Reported measurements

compound & method & Curie-Weiss temperature [K] \\
\hline
DyRhIn5 (along [100]) & experiment & -58 \\
Yb2(SO4)3 (fit with temperature-independent term) & experiment & -95.8 \\
ErIr2Si2 & experiment & -27 \\
CsNiBr3 & experiment & -85 \\
DyCr6Al6 (I4/mmm, ThMn12 type) & experiment & -5 \\
NaCrO2 & experiment & -354 \\
Al70Pd20Mn8Cr2 (polycrystal, icosahedral quasicrystal, fit above 217 K, 1000 Oe) & experiment & 140.1 \\
DyAl2 & experiment & 64 \\
HoB4 (P4/mbm, along a) & experiment & -13.4 \\
MnF3 (Curie-Weiss fit above about 50 K) & experiment & 8 \\
Ce (P63/mmc, hexagonal) & experiment & -46 \\
Rh2MnSb (tetragonally distorted Heusler) & experiment & 312 \\
Mn27Si47 (fitted over 50-110 K, possible second-phase effects) & experiment & 38 \\
Li0.03Mn0.97Se (Fm-3m, NaCl type) & experiment & -250 \\
ErTiO3 (along c) & experiment & 27.9 \\
NiVO3 (triclinic distorted ilmenite) & experiment & -129.5 \\
GdCo2B2 & experiment & 33 \\
Pr0.7Ca0.3MnO3 (fit to high-temperature paramagnetic data) & experiment & 55 \\
GdNi2 (cubic Laves) & experiment & 78 \\
Cu0.962Mn0.038 (3.3 wt% Mn, from ratio of Curie constants, 303 to 703 K) & experiment & -19 \\
CoSO4 (fit to data above 0 C) & experiment & -29.9 \\
Gd2ClC & experiment & 66 \\
USn3 & experiment & -70 \\
CeAg2In (Fm-3m, L2_1 (Heusler)) & experiment & -9 \\